Laboratory data

ErSF (P4/nmm, powder, α (PbFCl type)) by measurement -> unit cell a = 3.74 Å, c = 6.78 Å
Pb4(SO4)(CO3)2(OH)2 (leadhillite) by measurement -> unit cell a = 9.09 Å, b = 11.57 Å, c = 20.74 Å
Rb0.2MnO2 (psilomelane type) by measurement -> unit cell a = 15.04 Å, b = 2.89 Å, c = 14.64 Å
VO2 (M1, 298 K) by measurement -> unit cell a = 5.75 Å, b = 4.53 Å, c = 5.38 Å
Fe72.5Ga27.5 (Fm-3m, DO3, minor A2 phase present) by measurement -> unit cell a = 5.84 Å
NH4Bi(CrO4)(Cr2O7)(H2O) by measurement -> unit cell a = 6.92 Å, b = 7.25 Å, c = 10.8 Å
Al2CuLi (T_1, hexagonal) by measurement -> unit cell a = 4.97 Å, c = 9.35 Å
Al2TiO5 (ceramic, orthorhombic, no ZrO2 added, made from Al-Ti slag, fired at 1400 C) by measurement -> unit cell a = 3.6 Å, b = 9.4 Å, c = 9.54 Å
Cu2ZnGeS4 (orthorhombic) by measurement -> unit cell b = 6.48 Å
Cu2ZnSn(S0.37Se0.63)4 (film) by measurement -> unit cell a = 5.6 Å, c = 11.14 Å
NH4HF2 (orthorhombic F5_8) by measurement -> unit cell a = 8.43 Å, b = 8.18 Å, c = 3.69 Å
Ca (Fm-3m, fcc) by measurement -> unit cell a = 5.58 Å
InCl3 by measurement -> unit cell c = 6.34 Å
Ca(Ho0.5Nb0.5)O3 (perovskite, monoclinic) by measurement -> unit cell a = 4.02 Å, b = 4.02 Å, c = 4.02 Å
Mn(NH3)6(BF4)2 (Fm-3m, K2PtCl6 type (J1_1)) by measurement -> unit cell a = 11.39 Å
Mn3O4 (tetragonal spinel) by measurement -> unit cell c = 9.44 Å
PtSe2 (P-3m1, monolayer, 1T) by measurement -> unit cell a = 3.7 Å
NiAs3 (Im-3, skutterudite, 298 K) by measurement -> unit cell a = 8.33 Å
Co2N (C18) by measurement -> unit cell a = 4.61 Å, b = 4.34 Å, c = 2.85 Å
Pb3Al(OH)6(SO4)(OH) (krivovichevite) by measurement -> unit cell a = 7.74 Å, c = 32.08 Å
CuCd2AlSe4 (hexagonal, may be a solid-solution composition) by measurement -> unit cell a = 4.11 Å, c = 6.75 Å
CuO (monoclinic) by measurement -> unit cell a = 4.66 Å
K3Sm(SO4)3 (powder, structure type 2, monoclinic) by measurement -> unit cell a = 9.33 Å, b = 14.83 Å, c = 9.06 Å
NH4H2PO4 (298 K) by measurement -> unit cell a = 7.5 Å, c = 7.55 Å